Laboratory data

TiCl2 (P-3m1, 298.15 K) was studied experimentally, and its heat capacity equals 69.8 J/(mol K).
As measured, SiC (β, 298 K) is found to have a heat capacity of 29.54 J/(mol K).
Sn (on heating, 323 K) was studied experimentally, and its heat capacity equals 27.3 J/(mol K).
As measured, Be3N2 (298 K) is found to have a heat capacity of 64.8 J/(mol K).